Researchers measured GaAs (film, n-type, lightly Si-doped, n(300 K) = 5.2e14 cm-3, MOVPE with H2 carrier gas, Hall, 77 K) and found that its electron mobility is 48980 cm²/(V s).

Researchers measured CdSe (hexagonal (α)) and found that its electron mobility is 650 cm²/(V s).

When CdTe (film, 1e+17 carriers per cm³, In-doped, photoassisted MBE epilayer, Hall, 300 K) is measured, the electron mobility is 340 cm²/(V s).

When ZnSe (film, 1.5e+17 carriers per cm³, n-type, epitaxial on semi-insulating GaAs, Hall factor taken as 1, Hall, 300 K) is measured, the electron mobility is 395 cm²/(V s).

Researchers measured Ge (high purity, 300 K) and found that its electron mobility is 3900 cm²/(V s).

Researchers measured Si (P-implanted layer, P concentration 2e21 cm-3, approximate, drift) and found that its electron mobility is 40 cm²/(V s).

When Ga0.47In0.53As (film, undoped n-type, under illumination, maximum value, on InP, 77 K) is measured, the electron mobility is 45000 cm²/(V s).

When ZnO (P63mc, film, 2.5e+18 carriers per cm³, wurtzite, n-type, undoped, polycrystalline, Zn-rich, 45 nm thick, ALD at 100 C, Hall, 298 K) is measured, the electron mobility is 56.4 cm²/(V s).

When SnO2 (P42/mnm, rutile, maximum, vapor-transport grown, annealed, Hall, 298 K) is measured, the electron mobility is 240 cm²/(V s).

When SiC (P63mc, 6H, N-doped, approximate maximum, Hall factor taken as 1, Hall, 110 K) is measured, the electron mobility is 1000 cm²/(V s).

When SnO2 (low-conductivity CVT-grown sample, Hall, 298 K) is measured, the electron mobility is 260 cm²/(V s).

When SiC (F-43m, 3C, 300 K) is measured, the electron mobility is 890 cm²/(V s).